Researchers measured SrFeSn(PO4)3 (polycrystal, NZP type, bulk sample, 298 to 1073 K) and found that its linear thermal expansion coefficient is 9.32 10⁻⁶/K.
When CeSi2 (293 to 773 K) is measured, the linear thermal expansion coefficient is 12 10⁻⁶/K.
When MoSi2 (ceramic, typical value, 293 to 1273 K) is measured, the linear thermal expansion coefficient is 7.9 10⁻⁶/K.
When La2Ni0.5Cu0.5O4 (Ruddlesden-Popper, oxygen-excess, 298 to 1223 K) is measured, the linear thermal expansion coefficient is 12.8 10⁻⁶/K.
When Al2O3 (in the basal plane, 400 K) is measured, the linear thermal expansion coefficient is 5.819 10⁻⁶/K.
Researchers measured U (α, along a, 273 to 573 K) and found that its linear thermal expansion coefficient is 26.2 10⁻⁶/K.
Researchers measured TiC (298 to 1523 K) and found that its linear thermal expansion coefficient is 9.32 10⁻⁶/K.
When YCa4O(BO3)3 (along b, 293 to 1173 K) is measured, the linear thermal expansion coefficient is 8.2 10⁻⁶/K.
When Si (Fd-3m, diamond, 297 K) is measured, the linear thermal expansion coefficient is 2.4 10⁻⁶/K.
When Si (150 K) is measured, the linear thermal expansion coefficient is 0.5 10⁻⁶/K.
When Al2O3 (along c) is measured, the linear thermal expansion coefficient is 7.2 10⁻⁶/K.
When Al2O3 (ceramic, 99.5% purity alumina) is measured, the linear thermal expansion coefficient is 6.8 10⁻⁶/K.
When PbWO4 (I41/a, PbWO4-I, scheelite type, in the basal plane, 200 to 300 K) is measured, the linear thermal expansion coefficient is 11.7 10⁻⁶/K.
When InSb (cubic, 300 K) is measured, the linear thermal expansion coefficient is 5 10⁻⁶/K.
Researchers measured WSi2 (273 to 1673 K) and found that its linear thermal expansion coefficient is 8.81 10⁻⁶/K.
When Sc (along a, 500 K) is measured, the linear thermal expansion coefficient is 8.6 10⁻⁶/K.
Researchers measured Al (4 K) and found that its linear thermal expansion coefficient is 0.0054 10⁻⁶/K.
When BaTi4O9 is measured, the linear thermal expansion coefficient is 8.3 10⁻⁶/K.
Researchers measured La0.50Ba0.07Yb0.08Co4.00Sb12.02 (skutterudite, n-type, up to 450 C) and found that its linear thermal expansion coefficient is 10.3 10⁻⁶/K.
Researchers measured Pb0.884Cd0.116Te (300 K) and found that its linear thermal expansion coefficient is 20.7 10⁻⁶/K.
When Th0.8U0.2O2 (mean up to 1073 K) is measured, the linear thermal expansion coefficient is 8 10⁻⁶/K.
Researchers measured ZnS (CVD) and found that its linear thermal expansion coefficient is 7.85 10⁻⁶/K.
When Eu (293 K) is measured, the linear thermal expansion coefficient is 25 10⁻⁶/K.
Researchers measured Y2O3 (Ia-3, C-type rare earth, approximate common value for several sesquioxides, 298 to 933 K) and found that its linear thermal expansion coefficient is 8.1 10⁻⁶/K.